Laboratory data

When Sr2CoFe18O30 (U-type hexaferrite) is measured, the unit cell is c = 112.6 Å.

Researchers measured ZnSe (P63mc, wurtzite) and found that its unit cell is a = 4 Å, c = 6.55 Å.

Researchers measured NaAl6Sb7Te8Cl24 (triclinic, 293 K) and found that its unit cell is a = 18.52 Å, b = 12.82 Å, c = 13.78 Å.

When SnNi3 (hP8) is measured, the unit cell is a = 5.29 Å, c = 4.24 Å.

Researchers measured H3PO4 (monoclinic, 298 K) and found that its unit cell is a = 5.8 Å.

Researchers measured K6Ge2O7 and found that its unit cell is a = 6.55 Å, b = 9.09 Å, c = 11.43 Å.

Researchers measured Ho0.4Gd0.6Al2 and found that its unit cell is a = 7.87 Å.

Researchers measured CeVO3 (orthorhombic perovskite, Pbnm, 298 K) and found that its unit cell is a = 5.51 Å, b = 5.56 Å, c = 7.81 Å.

When AcF3 (D0_6) is measured, the unit cell is a = 4.27 Å, c = 7.53 Å.

Researchers measured Ca3ZrCoGe3O12 (Ia-3d, garnet) and found that its unit cell is a = 12.54 Å.

Researchers measured Ba7Nb3.8Cr0.2MoO20.005 (P-3m1, powder, 1073 K) and found that its unit cell is a = 5.92 Å, c = 16.71 Å.

Researchers measured MoSi2 (P6222, CrSi2 type (C40), high-temperature) and found that its unit cell is a = 4.61 Å.